composition & method & defect level above the valence band [meV] \\
\hline
C (Fd-3m, diamond, acceptor, for B) & experiment & 370 \\
Si (acceptor, ground-state ionization energy, for In) & experiment & 157 \\
Si (Fd-3m, diamond, acceptor, substitutional, for Ga) & experiment & 72 \\
GaAs (acceptor, shallowest reported, for Mg, 300 K) & experiment & 28 \\
GaN (acceptor, Ga site, heavily doped, approximate, for Mg) & experiment & 170 \\
CdTe (acceptor, Cd site, for Cu) & experiment & 146 \\
GaN (film, acceptor, activation energy, without oxygen codoping, for Mg) & experiment & 170 \\
Ge (acceptor, substitutional, for Ga) & experiment & 11 \\